Reported measurements

By experiment, one obtains for MgSO4(H2O)7 a piezoelectric coefficient d25 of -2.7 pC/N.
Measurements on NaNH4SeO4(H2O)2 (phase I, orthorhombic, 298 K) yield a piezoelectric coefficient d25 of 0.9 pC/N.
By experiment, one obtains for HIO3 (sign undetermined) a piezoelectric coefficient d25 of 15.3 pC/N.
Measurements on MgSO4(H2O)7 (epsomite, 298 K) yield a piezoelectric coefficient d25 of -2.74 pC/N.